Experimental results

## Na7Np6F31 (R-3)
Lab-measured results
unit cell: a = 14.64 Å